Reported measurements

La1.8Sr0.2CuO4 (I4/mmm, K2NiF4 type, in-plane Cu-O(1), for Cu-O) by measurement -> bond length 1.893 Å